Experimental results

| formula | activation energy of diffusion [kcal/mol], experimental |
|---|---|
| Zn0.988Al0.012 (for Zn, along c) | 19 |
| Pb (225 C to melting point, for Cu) | 8 |
| Fe0.869Cr0.131 (for Cr, 1173 to 1673 K) | 55.1 |
| Fe (γ, for Fe, 1337 to 1668 K) | 64.5 |
| U (polycrystal, γ, for Zr, 1073 to 1273 K) | 16.5 |
| Co (polycrystal, fcc, ferromagnetic, for Co, 1045 to 1321 K) | 65.4 |
| Be0.33Cu0.67 (β, intrinsic diffusion in a concentration gradient, for Be) | 29 |
| Fe (Fm-3m, γ (fcc), dilute, for S, 1473 to 1623 K) | 53.4 |
| Tl (polycrystal, β, for Au, 503 to 583 K) | 6 |
| UO2.002 (for U, 1723 to 2073 K) | 88 |
| Ag0.918Cu0.082 (for Ag, 973 to 1113 K) | 39.9 |
| Ti0.9Cr0.1 (for Cr, 1173 to 1473 K) | 40.2 |
| Pr (polycrystal, α, for Au, 923 to 1053 K) | 19.7 |
| Ti (polycrystal, β, first of two listed Arrhenius terms, for Cr, 1223 to 1873 K) | 35.1 |
| Ag0.5Au0.5 (for Ag, 973 to 1273 K) | 44.7 |
| KCl (high temperature, for K) | 43 |
| Zn (for Zn, in the basal plane) | 24.3 |
| Fe (polycrystal, γ, for Be, 1373 to 1623 K) | 57.6 |
| MgAl2O4 (spinel, anhydrous, gas exchange, for O) | 99.1 |
| Cu0.736Zn0.264 (for Zn, 1073 to 1173 K) | 41.16 |
| Y2O3 (chemical diffusion, from oxidation of the metal in air, for O) | 44.5 |
| Mo0.5W0.5 (polycrystal, for W, 1973 to 2773 K) | 95 |
| Ag0.7Zn0.3 (polycrystal, for Ag, 773 to 973 K) | 35.99 |
| Mg (for Mg, along c, 773 to 903 K) | 33.2 |